Experimental results

Fe72.5Ga27.5 (Fm-3m, DO3, along [100]) | measured | shear modulus 111 GPa
Sc (polycrystal, 296 K) | measured | shear modulus 29 GPa